Values from experiment

## Ba3Cu2Fe24O41 (P63/mmc, Z-type hexaferrite)
Lab-measured results
Curie temperature: 710 K

## Gd5Si2Ge2 (first-order transition)
Lab-measured results
Curie temperature: 276 K

## ErGa (Cmcm, CrB type)
Lab-measured results
Curie temperature: 30 K

## Yb3Fe5O12 (Ia-3d, garnet, ferrimagnetic ordering, listed as Neel temperature)
Lab-measured results
Curie temperature: 548 K

## Fe34.4Ni65.6 (fcc)
Lab-measured results
Curie temperature: 875 K

## YFe9.4V2.6 (I4/mmm, ThMn12 type)
Lab-measured results
Curie temperature: 478 K

## HoN
Lab-measured results
Curie temperature: 18 K

## MnP
Lab-measured results
Curie temperature: 290 K